CdSe
Bandgap: 1.74 eV

CsCdTbSe3
Bandgap: 2.67 eV